Measured properties

formula, source, activation energy of diffusion [eV]
"SiO2 (amorphous, film, for O2)", measured, 1.2
"Nb (Im-3m, bcc, for C)", measured, 1.4
"RbBr (high-temperature region, for Kr)", measured, 0.3
"ZnO (substitutional Ag, ion-implanted, effective migration energy, for Ag)", measured, 1.1
"MgO (in air, for Mg, 1673 to 1873 K)", measured, 3.4
"Se (amorphous, for Se, 308 to 329 K)", measured, 2.3
"Si (equilibrium furnace anneal, for Ti)", measured, 1.8
"Ge (intrinsic diffusion, for P)", measured, 2.9